{"formula": "LaMn2Si2", "source": "measured", "magnetic order": "ferromagnetic"}
{"formula": "LiFe2F6 (tri-rutile)", "source": "measured", "magnetic order": "antiferromagnetic"}